Reported measurements

Q: What melting point has been measured for Rb (bcc)?
A: 313 K.

Task: give the experimental result for TiC (Fm-3m, rock salt).
Answer: melting point 3430 K

Q: What melting point has been measured for Cs2SO4 (hexagonal)?
A: 1286 K.

Q: What melting point has been measured for PCl3?
A: 183 K.

Q: What melting point has been measured for H2 (hcp)?
A: 14 K.

Task: give the experimental result for W (bcc).
Answer: melting point 3672 K

Q: What melting point has been measured for SeO3 (tetragonal)?
A: 391.15 K.

Q: What melting point has been measured for EuCl3?
A: 897 K.

Q: What melting point has been measured for H2 (P63/mmc, hcp)?
A: 14 K.

Task: give the experimental result for SnI4 (cubic).
Answer: melting point 416.15 K

Q: What melting point has been measured for NiO (Fm-3m, halite)?
A: 2260 K.

Task: give the experimental result for As (R-3m, α-As).
Answer: melting point 1090 K

Q: What melting point has been measured for H2 (solid)?
A: 13.84 K.

Task: give the experimental result for MgO (cubic).
Answer: melting point 3100 K

Q: What melting point has been measured for Li4SiO4 (incongruent)?
A: 1525 K.

Q: What melting point has been measured for Na2Cs (incongruent (peritectic))?
A: 265.1 K.